composition	superconducting temperature (lab-measured) [K]
ZrV2	8.8
Al	1.187
YBa2Cu3O7 (film, oxygen-deficient, deficiency not stated; best spray-deposited films on yttria-stabilised zirconia)	87
Nb3.2Ge0.8 (Pm-3n, A15)	6
Mo0.3Tc0.7 (σ, annealed)	12
NbC0.919 (cubic)	7.2
EuBa2Cu3O7 (oxygen-deficient)	95
NbN	14